compound	superconducting temperature (measured) [K]
YBa2Cu3O6.88 (approximate, ordered oxygen vacancies)	93
Bi1.6Pb0.4Sr2Ca2Cu3O10 (orthorhombic)	107
V15Nb25Hf21Zr24Ti15 (Im-3m, bcc, arc-melted, nominal composition)	5.3
In	3.3